{"formula": "Os (heat of sublimation at 25 C, 298 K)", "source": "experimental", "cohesive energy [kJ/mol]": 791}